{"formula": "HfO2 (film, approximate, ALD film over 100 nm thick grown at 250 C, about 2 at.% hydrogen)", "source": "lab-measured", "static permittivity": 14}
{"formula": "Ba3(Zr0.09Zn0.845Ni0.125Ta1.94)O9 (ceramic, microwave frequency, sintered 1520 C 48 h)", "source": "lab-measured", "static permittivity": 30}
{"formula": "Ba2NaNb5O15 (orthorhombic, unclamped (constant stress), along a, 296 K)", "source": "lab-measured", "static permittivity": 235}
{"formula": "BaTiO3 (tetragonal, [111]-poled multidomain, 13.3 um domains, constant stress, along [111], 298 K)", "source": "lab-measured", "static permittivity": 2087}
{"formula": "H2O (ice, 263 K)", "source": "lab-measured", "static permittivity": 94.4}
{"formula": "ZrSiO4 (ceramic, zircon, at 1 MHz)", "source": "lab-measured", "static permittivity": 9.5}
{"formula": "HgSe (F-43m, sphalerite)", "source": "lab-measured", "static permittivity": 20}
{"formula": "Al2O3 (amorphous, film)", "source": "lab-measured", "static permittivity": 7.7}
{"formula": "BN (film, stoichiometric CVD film)", "source": "lab-measured", "static permittivity": 5.75}
{"formula": "DyTiNbO6 (Pbcn, ceramic, euxenite, at microwave frequency)", "source": "lab-measured", "static permittivity": 22}
{"formula": "Ba4Sm9.3333Ti18O54 (ceramic, microwave frequency, sol-gel)", "source": "lab-measured", "static permittivity": 80.8}
{"formula": "CsH3(SeO3)2 (triclinic, along b, 298 K)", "source": "lab-measured", "static permittivity": 60}